{"formula": "Cu2ZrAl (Pm-3m, CsCl type)", "source": "experimental", "unit cell": "a = 3.106 Å"}
{"formula": "Rb4O6 (I-43d, powder, 300 K)", "source": "experimental", "unit cell": "a = 9.323 Å"}
{"formula": "W5Si3 (tetragonal)", "source": "experimental", "unit cell": "c = 4.94 Å"}
{"formula": "Y2.9Ce0.1Fe5O12 (Ia-3d, powder, garnet, 298 K)", "source": "experimental", "unit cell": "a = 12.399 Å"}
{"formula": "(NH4)17.6Na0.07K0.02Ca0.92Al19.58Si52.42O144(H2O)36.6 (stilbite, NH4-exchanged natural stilbite, hydrated, F2/m setting)", "source": "experimental", "unit cell": "a = 13.632 Å, b = 18.235 Å, c = 17.896 Å"}
{"formula": "LaLi(PO3)4 (type I)", "source": "experimental", "unit cell": "a = 16.53 Å, b = 7.08 Å, c = 9.88 Å"}
{"formula": "SrMg4", "source": "experimental", "unit cell": "a = 10.51 Å, c = 28.36 Å"}
{"formula": "Ag (Fm-3m, fcc)", "source": "experimental", "unit cell": "a = 4.08 Å"}
{"formula": "V21Fe61.5Si17.5 (I-43m, α-Mn type)", "source": "experimental", "unit cell": "a = 8.799 Å"}
{"formula": "Sn2P2S6 (ferroelectric, monoclinic Pn, Pn cell setting, 298 K)", "source": "experimental", "unit cell": "a = 9.375 Å, b = 7.488 Å, c = 6.513 Å"}
{"formula": "CaSO4(H2O)2 (gypsum, equal to 2d of 020 planes)", "source": "experimental", "unit cell": "b = 15.185 Å"}
{"formula": "MgTb (Pm-3m, CsCl type)", "source": "experimental", "unit cell": "a = 3.796 Å"}